Laboratory data

## Cu2ZnSnS4 (film, spray pyrolysis, Cu/(Zn+Sn)=1.03, Zn/Sn=0.97)
Lab-measured results
unit cell: a = 5.423 Å, c = 10.86 Å